Measured properties

Researchers measured RbH2PO4 and found that its ferroelectric Curie temperature is 145 K.

When SbSI0.51Br0.49 is measured, the ferroelectric Curie temperature is 188 K.

Researchers measured K0.95Li0.05Ta0.50Nb0.50O3 (heating run, unpoled) and found that its ferroelectric Curie temperature is 371 K.

When LiNbO3 (R3c, congruent composition) is measured, the ferroelectric Curie temperature is 1403 K.

When BaTi2O5 (polycrystal, (010)-oriented, arc-melted) is measured, the ferroelectric Curie temperature is 720 K.

When Ba0.05Sr0.95TiO3 is measured, the ferroelectric Curie temperature is 40 K.

When K0.95Li0.05Ta0.4Nb0.6O3 (thermal expansion anomaly) is measured, the ferroelectric Curie temperature is 365 K.

Researchers measured K3Li2Nb5O15 (K2O:Li2O:Nb2O5 = 30:25:45 mol%) and found that its ferroelectric Curie temperature is 725 K.